GaN (P63mc, wurtzite, acceptor, N site, for Zn) was studied experimentally, and its defect level above the valence band equals 480 meV.

As measured, InP (acceptor, In site, for Zn) is found to have a defect level above the valence band of 46 meV.

CdTe (acceptor, A center, for Cd vacancy-Al complex) was studied experimentally, and its defect level above the valence band equals 145 meV.

Ge (substitutional acceptor, 0/-, for Ga) was studied experimentally, and its defect level above the valence band equals 11 meV.

GaAs (deep level, one of two listed, for Fe) was studied experimentally, and its defect level above the valence band equals 380 meV.

As measured, C (Fd-3m, diamond, acceptor, for B, 298 K) is found to have a defect level above the valence band of 400 meV.

ZnSe (acceptor, with central-cell correction, for Na, 4.2 K) was studied experimentally, and its defect level above the valence band equals 102 meV.

As measured, GaN (P63mc, wurtzite, acceptor binding energy, from temperature dependence, for Mg) is found to have a defect level above the valence band of 172 meV.

As measured, GaP (acceptor, P site, for Si) is found to have a defect level above the valence band of 210 meV.

As measured, CdTe (acceptor, A center, F on Te site, for Cd vacancy-F complex) is found to have a defect level above the valence band of 116 meV.

As measured, SiC (F-43m, 3C, acceptor, for Al, 4 K) is found to have a defect level above the valence band of 254 meV.

As measured, GaN (P63mc, wurtzite, acceptor, Ga site, from luminescence spectral position, for Mg) is found to have a defect level above the valence band of 250 meV.

As measured, GaAs (acceptor, thermal activation energy, Te-doped Bridgman sample Cu-diffused to p-type, for Cu) is found to have a defect level above the valence band of 141 meV.

In0.09Ga0.91N (film, acceptor, from fit to hole concentration, for Mg) was studied experimentally, and its defect level above the valence band equals 204 meV.

ZnO (deep acceptor, Li on Zn site, for Li) was studied experimentally, and its defect level above the valence band equals 800 meV.

As measured, ZnSe (acceptor, approximate value, unstrained ZnSe, for S) is found to have a defect level above the valence band of 56 meV.